Measured properties

Experiments find that Cs (273 K) has a resistivity of 19 μΩ cm. Experiments find that Rb (Im-3m, bcc, 273 K) has a resistivity of 11.54 μΩ cm. Experiments find that Tl (ideal, residual resistivity subtracted, 273 K) has a resistivity of 15 μΩ cm. Experiments find that Ir (temperature-dependent part, residual 0.10 uohm cm subtracted, 140 K) has a resistivity of 1.96 μΩ cm. Experiments find that YBa2Cu3O7 (film, at 48 GHz, oxygen 7-δ, near optimal doping, in the basal plane, 100 K) has a resistivity of 140 μΩ cm. Experiments find that Sn has a resistivity of 12.85 μΩ cm. Experiments find that Rb (273 K) has a resistivity of 11.6 μΩ cm. Experiment gives U (orthorhombic, along [010], 291 K) a resistivity of 25.1 μΩ cm. Experiments find that Mg (300 K) has a resistivity of 4.41 μΩ cm. Experiment gives Ti0.84Mo0.16 (β, nominal composition, quenched from 1000 C, 77.3 K) a resistivity of 115 μΩ cm. Experiments find that Nb has a resistivity of 16.2 μΩ cm. Experiment gives CeCu2Si2 (300 K) a resistivity of 90 μΩ cm. Experiments find that Co63Fe7Zr6Ta4B20 (amorphous, 298 K) has a resistivity of 193 μΩ cm. Experiments find that In (293 K) has a resistivity of 8.37 μΩ cm. Experiments find that PrB6 (Pm-3m, CaB6 type) has a resistivity of 20 μΩ cm. Experiments find that Cu0.715Pd0.285 (273 K) has a resistivity of 21.73 μΩ cm. Experiment gives Sb (293 K) a resistivity of 39.4 μΩ cm. Experiments find that Au (at 0 or 20 C, not specified which) has a resistivity of 2.4 μΩ cm. Experiments find that Cr (300 K) has a resistivity of 12.9 μΩ cm. Experiments find that Hf2InC (300 K) has a resistivity of 55 μΩ cm. Experiment gives Yb (fcc, 298 K) a resistivity of 25.1 μΩ cm. Experiments find that Ba (Im-3m, bcc, 300 K) has a resistivity of 34 μΩ cm. Experiment gives Zr (film, lowest reported thin-film value, 295 K) a resistivity of 41 μΩ cm. Experiment gives Be (polycrystal, 80 K) a resistivity of 0.075 μΩ cm.